Reported measurements

Measurements on K6Sm4(SO4)9(H2O)8 (C2/c, at 488 nm, monoclinic, greatest principal value, 298 K) yield a refractive index of 1.578.